composition	bond length (experimental) [Å]
P (black, for P-P)	2.224